Table 5. Band gap of some solids
Material	$E_g$ (eV)
CuAlGeSe₄	2.25
CuYO₂	3.5
U₃Cu₃Sn₄	0
Cu₂EuGeS₄	2.32